Reported measurements

In the laboratory, CrNbO4 (P42/mnm, rutile type) shows a unit cell of a = 4.65 Å, c = 3.01 Å.
In the laboratory, KFe4Sb12 (Im-3, filled skutterudite) shows a unit cell of a = 9.2 Å.
In the laboratory, Al71.5Ni15.5Co13 (decagonal quasicrystal, S1 superstructure, rounded period along tenfold axis, along c) shows a unit cell of c = 8 Å.
According to lab measurements, TiRh3 has a unit cell of a = 3.82 Å.
According to lab measurements, Mn4N (Pm-3m, ε, cubic perovskite type, 293 K) has a unit cell of a = 3.87 Å.
According to lab measurements, Na2Ca2Al6Si9O30(H2O)8 (mesolite, orthorhombic) has a unit cell of a = 18.44 Å, b = 56.7 Å, c = 6.54 Å.
In the laboratory, Al1.78Si0.11O2.89 (mullite, 89 mol% Al2O3 mullite) shows a unit cell of a = 7.74 Å, c = 2.92 Å.
In the laboratory, LiAlGeO4 (Fd-3m, spinel, high-pressure high-temperature phase) shows a unit cell of a = 8 Å.